TmMo6S8 is a metal (Eg = 0 eV). With an energy gap of about 3.25 eV, Na2ZnGe2S6 is a wide-gap material.